compound	unit cell (lab-measured)
Pt3Te4 (rhombohedral, hexagonal axes)	a = 3.988 Å, c = 35.39 Å
Sn (β (white, tetragonal))	a = 5.831 Å, c = 3.181 Å
K0.4Mg0.4Ti1.6F6 (hexagonal tungsten bronze, orthorhombic deformation)	a = 7.498 Å, b = 12.984 Å, c = 7.654 Å
Cu3GdS3 (monoclinic)	a = 6.39 Å, b = 6.78 Å, c = 7.07 Å
Bi0.65Pb0.35Fe0.4Cr0.25Ti0.35O3 (R3, powder, B-site ordered double perovskite, 298 K)	a = 5.573 Å, c = 13.753 Å
CuBiS2 (emplectite)	a = 6.144 Å, b = 14.525 Å, c = 3.925 Å
Pt2FeCu (tulameenite)	a = 3.891 Å, c = 3.577 Å
PbTe (cubic, 299 K)	a = 6.462 Å
Cr3B4 (orthorhombic (η), Ta3B4 type)	a = 2.984 Å, b = 13.02 Å, c = 2.954 Å
Pd3Fe (Pm-3m, L1_2 (AuCu3 type))	a = 3.84 Å
Bi2Te4O11 (chekhovicite)	a = 19 Å, b = 7.982 Å, c = 6.938 Å
CuAl2 (C1 deformed into tetragonal, metastable)	a = 5.71 Å